Gap
- CuNb3O8: 1.3 eV
- Nb3Si: 0 eV
- Pb2Nb2Se4O15: 3.15 eV
- NbBe2: 0 eV
- CuNb2O6: 1.9 eV
- Nb0.6Ru0.4: 0 eV